Values from experiment

Nb0.661Ta0.339 was studied experimentally, and its superconducting temperature equals 6.9 K.
As measured, Hg0.8Tl0.2Ba2Ca2Cu3O8.111 (ceramic, zero resistance, as sintered) is found to have a superconducting temperature of 125 K.